| Crystal | E_g (eV) |
|---|---|
| Cs₂Ag₂SnS₄ | 2.72 |
| CdSnAs₂ | 0.26 |
| K₂Sn₂S₈ | 2.16 |
| Li₂ZnSnSe₄ | 2.0 |